Measured properties

compound & method & unit cell \\
\hline
Cd10(PO4)6F2 (P63/m, apatite) & experiment & a = 9.3 Å, c = 6.63 Å \\
LiCaAlF6 (P-31c, Cr3+-doped laser crystal) & experiment & a = 5.007 Å, c = 9.641 Å \\
Ni6SnS2 (butianite, tetragonal) & experiment & a = 3.65 Å, c = 18.141 Å \\
PrAs (Fm-3m, NaCl type, 298 K) & experiment & a = 6.01 Å \\
Cs3Ta5O14 (orthorhombic) & experiment & a = 26.219 Å \\
TmFeB4 (YCrB4 type, 298 K) & experiment & a = 5.85 Å, b = 11.32 Å, c = 3.365 Å \\
LiVS2 & experiment & a = 3.38 Å, c = 6.138 Å \\
UPt3 (P63/mmc, hexagonal close-packed) & experiment & a = 5.8 Å, c = 4.9 Å \\
SrNiF4 & experiment & a = 3.935 Å, b = 14.435 Å, c = 5.653 Å \\
K1.6Rb0.4Hg3Ge2S8 (monoclinic) & experiment & a = 9.649 Å, b = 8.393 Å, c = 9.72 Å \\
Ca1.01Fe5.36Mg0.71Mn0.01Si1.96P1.98O16 (R-3m, harrisonite) & experiment & a = 6.248 Å, c = 26.802 Å \\
Ce (hexagonal, ABAC stacking, phase stable from -150 to -10 C) & experiment & a = 3.68 Å, c = 11.92 Å \\
(Cr0.52Fe0.48)1.23Sb (P63/mmc, partially filled Ni2In type) & experiment & a = 4.159 Å, c = 5.373 Å \\
YbOBr (P4/nmm, PbFCl type) & experiment & c = 8.309 Å \\
Mn2Sb2O7 (P3121, powder, pyrochlore-related) & experiment & a = 7.191 Å, c = 17.402 Å \\
Mg0.5Ti2(PO4)3 (R-3c, NASICON type, 298 K) & experiment & a = 8.49 Å \\
Si3N4 (P31c, polycrystal, α) & experiment & a = 7.761 Å, c = 5.614 Å \\
La3Ni2B2N3 (tetragonal) & experiment & a = 3.725 Å \\
SrTiO3 (Pm-3m, ceramic, cubic perovskite, 298 K) & experiment & a = 3.9 Å \\
V (Im-3m, bcc) & experiment & a = 3.026 Å \\
CsHgCl3 (perovskite (E2_1), indexed as cubic perovskite type) & experiment & a = 5.45 Å \\
BaAl11O16N (hexagonal) & experiment & c = 22.665 Å \\
Gd3Sc2Al3O12 (Ia-3d, garnet, Czochralski crystal from stoichiometric melt, crystal itself somewhat off-stoichiometric) & experiment & a = 12.395 Å \\
SiS2 (orthorhombic) & experiment & a = 5.6 Å, b = 5.53 Å \\
GdSi (FeB type) & experiment & a = 8 Å, b = 3.85 Å, c = 5.73 Å \\
CdI2 (γ) & experiment & a = 4.24 Å, c = 20.5 Å \\
Si (Fd-3m, diamond) & experiment & a = 5.417 Å \\
Os (P63/mmc, hcp, 298 K) & experiment & a = 2.734 Å \\
MnO (cubic) & experiment & a = 4.43 Å \\
ScRe2Si3 (orthorhombic) & experiment & a = 14.486 Å, b = 19.689 Å, c = 5.239 Å \\
PbFCl (P4/nmm, matlockite) & experiment & a = 4.09 Å, c = 7.21 Å \\
Mg0.4Al2.4O4 (cubic) & experiment & a = 7.974 Å \\